composition & method & resistivity [μΩ cm] \\
\hline
Au0.6837Pd0.3163 (293 K) & experiment & 12.93 \\
Cu (commercial purity, 293 K) & experiment & 1.72 \\
Dy (298 K) & experiment & 92.6 \\
Rh (Fm-3m, fcc, 293 K) & experiment & 4.6 \\
NiSi2 (film, film formed by metal-polysilicon reaction, 298 K) & experiment & 50 \\
Ni0.438Fe0.562 (nominal 45 wt% Ni) & experiment & 45 \\
Nb (bcc) & experiment & 13.1 \\
Zn (in the basal plane, 298 K) & experiment & 5.38 \\
Al (150 K) & experiment & 1.06 \\
Ho (P63/mmc, hcp, along a, 298 K) & experiment & 101.5 \\
Ta & experiment & 12 \\
Fe (ideal, residual resistivity subtracted, 80 K) & experiment & 0.64 \\
K (173 K) & experiment & 3.724 \\
Al (polycrystal, 298 K) & experiment & 2.77 \\
Cu0.58Ni0.42 (573 K) & experiment & 48.5 \\
Hf (residual resistivity subtracted, 80 K) & experiment & 5.4 \\
Al (conductivity, VDE conductor grade, 293 K) & experiment & 2.86 \\
Ca (polycrystal, 273.2 K) & experiment & 3.2 \\
Ca24Al28O64 (2.3e+21 carriers per cm³, C12A7 electride, electrons in cages) & experiment & 666.7 \\
Am (α, value at 300 K minus value at 4 K, 300 K) & experiment & 67 \\
K (printed as conductivity, 273 K) & experiment & 6.29 \\
Ag (fine silver) & experiment & 1.59 \\
Bi (in the basal plane, 273 K) & experiment & 100 \\
Cu (polycrystal, annealed copper standard (IACS) reference value, 293 K) & experiment & 1.7241 \\
ZrTe5 (orthorhombic, along a, 298 K) & experiment & 550 \\
U (β, 1000 K) & experiment & 56 \\
Cu (bulk reference value) & experiment & 1.72 \\
Sb (R-3m, A7, 273 K) & experiment & 39 \\
Cu0.925Au0.075 (80 wt% Cu, 400 K) & experiment & 5.99 \\
Nb0.85Ti0.15 (polycrystal, annealed 1000 C, water quenched, 300 K) & experiment & 25 \\
Cd (residual resistivity subtracted, 150 K) & experiment & 3.6 \\
TiB2 (along a, 77 K) & experiment & 1.3 \\